The band gap in K₂HgSnSe₄ amounts to 2.01 eV. K₂Cu₂Sn₂Se₆ is a semiconductor. Its band gap is approximately 1.04 eV.